Values from experiment

Ag (Fm-3m, fcc, heat of atomization at 298 K, 298 K) by measurement -> cohesive energy 290 kJ/mol